{"formula": "SiO2 (amorphous, quartz glass, 293 K)", "source": "experimental", "linear thermal expansion coefficient [10⁻⁶/K]": 0.6}
{"formula": "ThO2 (ceramic, 2240 to 2520 K)", "source": "experimental", "linear thermal expansion coefficient [10⁻⁶/K]": 13.31}
{"formula": "Hg0.8Cd0.2Te (300 K)", "source": "experimental", "linear thermal expansion coefficient [10⁻⁶/K]": 4.3}
{"formula": "SrCrSn(PO4)3 (R-3, powder, NZP type, along c, 298 to 1073 K)", "source": "experimental", "linear thermal expansion coefficient [10⁻⁶/K]": 2.88}
{"formula": "BaGdCo1.9Ni0.1O6 (double perovskite, oxygen-deficient (O6-delta), wide-range average, may include chemical expansion, 303 to 1173 K)", "source": "experimental", "linear thermal expansion coefficient [10⁻⁶/K]": 18.9}
{"formula": "Bi (273 to 373 K)", "source": "experimental", "linear thermal expansion coefficient [10⁻⁶/K]": 13.2}
{"formula": "Pt (Fm-3m, fcc, 1273 K)", "source": "experimental", "linear thermal expansion coefficient [10⁻⁶/K]": 10.1}
{"formula": "Cd (along c, 293 to 373 K)", "source": "experimental", "linear thermal expansion coefficient [10⁻⁶/K]": 50.4}
{"formula": "Sr2MnMoO6 (perovskite, oxygen-deficient, in 5% H2-N2, 873 to 1203 K)", "source": "experimental", "linear thermal expansion coefficient [10⁻⁶/K]": 13}
{"formula": "Al2O3", "source": "experimental", "linear thermal expansion coefficient [10⁻⁶/K]": 4.5}
{"formula": "Zn (commercial purity, typical value)", "source": "experimental", "linear thermal expansion coefficient [10⁻⁶/K]": 32.4}
{"formula": "Pt0.779Rh0.221", "source": "experimental", "linear thermal expansion coefficient [10⁻⁶/K]": 9}
{"formula": "MgF2 (Irtran-1)", "source": "experimental", "linear thermal expansion coefficient [10⁻⁶/K]": 16}
{"formula": "Y3Al5O12 (Ia-3d)", "source": "experimental", "linear thermal expansion coefficient [10⁻⁶/K]": 6.9}
{"formula": "KBr (20 K)", "source": "experimental", "linear thermal expansion coefficient [10⁻⁶/K]": 2.18}
{"formula": "Nb2SnC (polycrystal, 211 MAX phase)", "source": "experimental", "linear thermal expansion coefficient [10⁻⁶/K]": 7.8}